Experimental results

SiO2 (quartz, effective value, rounded) was studied experimentally, and its static permittivity equals 5.
As measured, Si3N4 (P31c, α, at 1 MHz) is found to have a static permittivity of 9.4.